| compound | melting point [°C], experimental |
|---|---|
| Sc2O3 (approximate) | 2450 |
| VF3 (hexagonal) | 1395 |